Laboratory data

## Sr
Lab-measured results
Grüneisen parameter: 0.9

## LiF (Fm-3m, rock salt, from expansion, bulk modulus and heat capacity, 300 K)
Lab-measured results
Grüneisen parameter: 1.6

## Pt (fcc, from expansion, compressibility and heat capacity, 298 K)
Lab-measured results
Grüneisen parameter: 2.54

## Nb (from cV/beta extrapolated to 0 K)
Lab-measured results
Grüneisen parameter: 1.59

## KI (Fm-3m, rocksalt, low-temperature limit)
Lab-measured results
Grüneisen parameter: 0.28

## BiCuSeO (P4/nmm, ZrCuSiAs type, approximate)
Lab-measured results
Grüneisen parameter: 1.5

## CdF2 (Fm-3m, CaF2 structure, thermodynamic)
Lab-measured results
Grüneisen parameter: 2.2

## Ni (fcc, from expansion, compressibility and heat capacity, 298 K)
Lab-measured results
Grüneisen parameter: 1.88

## CsBr (Pm-3m, CsCl type, 298 K)
Lab-measured results
Grüneisen parameter: 1.984

## SiO2 (quartz)
Lab-measured results
Grüneisen parameter: 0.667

## ReO3 (cubic, from measured expansion, bulk modulus and heat capacity, 300 K)
Lab-measured results
Grüneisen parameter: 0.246

## NaCl (Fm-3m, NaCl structure, thermodynamic, 298 K)
Lab-measured results
Grüneisen parameter: 1.64

## W (bcc)
Lab-measured results
Grüneisen parameter: 1.62

## MnO (Fm-3m, B1)
Lab-measured results
Grüneisen parameter: 1.51

## Si3N4 (β)
Lab-measured results
Grüneisen parameter: 0.72

## Au (nominal value, 300 K)
Lab-measured results
Grüneisen parameter: 2.9

## LiF
Lab-measured results
Grüneisen parameter: 1.59

## MgO (Fm-3m, periclase, 298 K)
Lab-measured results
Grüneisen parameter: 1.55

## Sr (Fm-3m, fcc, 293 K)
Lab-measured results
Grüneisen parameter: 1.1

## Mg2SiO4 (Pnma, olivine, thermodynamic, from Hill average bulk modulus, 298 K)
Lab-measured results
Grüneisen parameter: 1.253

## Pd (fcc, from expansion, compressibility and heat capacity, 298 K)
Lab-measured results
Grüneisen parameter: 2.23

## ZnO (298 K)
Lab-measured results
Grüneisen parameter: 0.66

## Rb
Lab-measured results
Grüneisen parameter: 1.13

## Ir (close-packed)
Lab-measured results
Grüneisen parameter: 2.4